ZnO (film, Sc-doped (2% Sc2O3 target), sputtered at room temperature, optical transmittance) by measurement -> optical gap 3.04 eV